compound	gap (negative if inverted) (experimental) [eV]
HgSe (F-43m, zincblende, 300 K)	-0.061